Experimental results

LaNi4Co (P6/mmm, CaCu5 type, 298 K) | experimental | formation enthalpy -147 kJ/mol
Cr3C2 (298.15 K) | experimental | formation enthalpy -69 kJ/mol